By experiment, one obtains for In (4d5/2, for In) a core-level binding energy of 16.8 eV.
Measurements on Al (2p1/2, relative to Fermi level, for Al) yield a core-level binding energy of 72.9 eV.
By experiment, one obtains for SiO2 (2p, for Si) a core-level binding energy of 103.2 eV.
By experiment, one obtains for Sm (4s1/2, for Sm) a core-level binding energy of 351 eV.
Measurements on Sb2O3 (O 1s, average of database entries, for O) yield a core-level binding energy of 530 eV.
Measurements on K2NaPdF6 (3d3/2, for Pd) yield a core-level binding energy of 343.7 eV.
Measurements on C (graphite, 1s, for C) yield a core-level binding energy of 284 eV.
Measurements on Au (4f7/2, Al Kα source, for Au) yield a core-level binding energy of 83.95 eV.